When SiO2 (P41212, α-cristobalite, for Si-O) is measured, the bond length is 1.59 Å.
When Ti4O7 (average over Ti(3)O6 octahedron, for Ti-O, 298 K) is measured, the bond length is 2.004 Å.
When CaMgSi2O6 (diopside, average over polyhedron, for Mg-O) is measured, the bond length is 2.08 Å.
Researchers measured HfH2 (for Hf-H) and found that its bond length is 2.05 Å.
When Hf3Ni2Si3 (Cmcm, orthorhombic, for Hf-Ni) is measured, the bond length is 2.86 Å.
When Ga2S3 (sphalerite type, for Ga-S) is measured, the bond length is 2.22 Å.
When Rh (Fm-3m, fcc, for Rh-Rh) is measured, the bond length is 2.7 Å.
When Kr (solid, for Kr-Kr) is measured, the bond length is 4.03 Å.
When CuSO4(H2O)5 (water-sulfate bond with O...O 2.79 A, angle 154 deg, for O-H) is measured, the bond length is 0.96 Å.
Researchers measured Sr2Fe0.95V0.05MoO6 (I4/m, powder, double perovskite, Fe-O(2), 4 bonds per octahedron, for Fe-O, 300 K) and found that its bond length is 1.988 Å.
When Ca2PbAlF9 (mean, 8-coordinate Ca1 site, for Ca-F) is measured, the bond length is 2.36 Å.
Researchers measured LuVO4 (I41/amd, zircon, longer of two Lu-O sets, for Lu-O, 298 K) and found that its bond length is 2.431 Å.
When Mo6S8 (R-3, Chevrel phase, average of two intracluster distances, for Mo-Mo) is measured, the bond length is 2.78 Å.
Researchers measured Ag (fcc, for Ag-Ag) and found that its bond length is 2.89 Å.
Researchers measured AlP (F-43m, sphalerite (B3), for Al-P) and found that its bond length is 2.367 Å.
Researchers measured EuB6 (Pm-3m, CaB6 type, for Eu-B) and found that its bond length is 3.07 Å.